Measured properties

composition, source, unit cell
TiSe2 (P-3m1), experimental, a = 3.534 Å
"K3ScCl6 (powder, K3MoCl6 type, 298 K)", experimental, "a = 12.265 Å, b = 7.58 Å, c = 12.828 Å"
TbB2C (P42/mbc), experimental, "a = 6.791 Å, c = 7.522 Å"
Na2H2P2O7(H2O)6, experimental, "a = 14.11 Å, b = 7.03 Å, c = 13.5 Å"
NaMnPO4 (natrophilite), experimental, "a = 6.33 Å, b = 10.54 Å, c = 4.98 Å"
"BC3 (powder, graphitic, turbostratic, doubled c-axis cell)", experimental, c = 13.45 Å
"Pr12O22 (triclinic, fluorite-related subcell)", experimental, "a = 5.466 Å, b = 5.466 Å, c = 5.465 Å"
"NbN0.75 (tetragonal, approximate composition)", experimental, "a = 4.38 Å, c = 4.31 Å"
LuNiAl2 (MgCuAl2 type), experimental, "a = 4.038 Å, b = 9.875 Å, c = 6.9 Å"
"PuS (Fm-3m, NaCl type)", experimental, a = 5.54 Å
Xe2F11(AuF6) (orthorhombic), experimental, "a = 9.115 Å, b = 8.542 Å, c = 15.726 Å"
"NpN (Fm-3m, NaCl type)", experimental, a = 4.898 Å